Experimental results

[experimental] Yb2WO2.85N2.09 (Fm-3m, powder, defect fluorite): unit cell = a = 5.16 Å
[experimental] K0.97Al2.85Si3.12O10(OH)2 (powder, 1M mica, synthetic, from 060 spacing, partially ordered, 293 K): unit cell = b = 8.98 Å
[experimental] (H3O)Fe3(OH)6(SO4)2 (R-3m, hydronium jarosite): unit cell = a = 7.35 Å, c = 16.99 Å
[experimental] ZrSe2 (hexagonal): unit cell = a = 3.8 Å, c = 6.19 Å
[experimental] PbMoO4 (I41/a, scheelite type): unit cell = a = 5.43 Å, c = 12.11 Å
[experimental] Rb2Mo6S6 (P63/m, powder, Tl2Mo6Se6 type): unit cell = a = 8.96 Å, c = 4.41 Å
[experimental] MgBr2 (P-3m1, hexagonal): unit cell = a = 3.82 Å, c = 6.27 Å
[experimental] SmS (cubic): unit cell = a = 5.97 Å
[experimental] FeH (P63/mmc, ε' (dhcp), 90 K): unit cell = a = 2.68 Å, c = 8.77 Å
[experimental] BaTiO3 (perovskite): unit cell = a = 3.99 Å
[experimental] Er6Mn23H23: unit cell = a = 12.8 Å
[experimental] LiSr4(BO3)3 (Ia-3d): unit cell = a = 14.95 Å